Nb6Cl14 (orthorhombic, basal, within Nb6 octahedron, for Nb-Nb) by measurement -> bond length 2.96 Å
GaAs (sphalerite, for Ga-As) by measurement -> bond length 2.45 Å
KMg3AlSi3O10(OH)2 (phlogopite, K taken as 6-coordinated, for K-O) by measurement -> bond length 2.99 Å
AgF2 (shorter bonds of Jahn-Teller elongated octahedron, for Ag-F) by measurement -> bond length 2.07 Å
NaAlSi2O6 (C2/c, jadeite, mean, 8-fold Na, for Na-O, 300 K) by measurement -> bond length 2.47 Å
InN (P63mc, wurtzite, for In-N) by measurement -> bond length 2.15 Å
Co2Y3 (Pnnm, for Co-Co) by measurement -> bond length 2.37 Å
NaNO2 (for N-O, 418 K) by measurement -> bond length 1.237 Å
K2S2 (P-62m, Na2O2 type, for S-S) by measurement -> bond length 2.13 Å
CeZn3 (Pnma, YZn3 type, for Ce-Zn) by measurement -> bond length 3.03 Å
CsCuCl3 (shorter of two equatorial distances, for Cu-Cl) by measurement -> bond length 2.28 Å
NH4MgPO4(H2O)6 (mean P-O length in phosphate ion, for P-O) by measurement -> bond length 1.537 Å
Ni80P20 (amorphous, mean first-neighbour distance, for Ni-Ni) by measurement -> bond length 2.56 Å
NbOBr2 (shorter of two Nb-O distances, for Nb-O) by measurement -> bond length 1.83 Å
Mo3Se4 (mean distance within Mo6 cluster, for Mo-Mo) by measurement -> bond length 2.76 Å
ZrI4 (α, shortest (terminal) of three M-X distances in the MX6 octahedron, for Zr-I) by measurement -> bond length 2.696 Å
BaPb0.75Bi0.25O3 (I4/mcm, tetragonal perovskite, Bi/Pb-O1, two bonds, for Bi/Pb-O, along c, 300 K) by measurement -> bond length 2.15 Å
CrF3 (for Cr-F) by measurement -> bond length 1.9 Å
Mg5(CO3)4(OH)2(H2O)4 (P21/c, hydromagnesite, average around first independent Mg site, for Mg-O) by measurement -> bond length 2.1 Å
LiAsO3 (C2/c, shortest Li-O distance, for Li-O) by measurement -> bond length 1.93 Å
NaBr (for Na-Br) by measurement -> bond length 2.99 Å
Sr (for Sr-Sr) by measurement -> bond length 4.31 Å
DyFe3(BO3)4 (P3121, powder, Dy-O3, 11B-enriched, for Dy-O, 300 K) by measurement -> bond length 2.375 Å
Ni2SiO4 (Fd-3m, spinel, mean of 6 bonds, M site, for Ni-O) by measurement -> bond length 2.06 Å